{"formula": "ZnSe (F-43m, zincblende, exciton Rydberg)", "source": "experimental", "exciton binding energy [meV]": 21}
{"formula": "ZnTe (F-43m, zincblende)", "source": "experimental", "exciton binding energy [meV]": 13}